Reported measurements

When Bi3.7Nd0.3Ti3O12 (ceramic, sintered at 1000 C) is measured, the ferroelectric Curie temperature is 655 °C.